formula, source, isomer shift [mm/s]
"Ba7CuFe6F34 (C2/m, relative to metallic iron, site 1 (8j), for Fe, 77 K)", measured, 0.532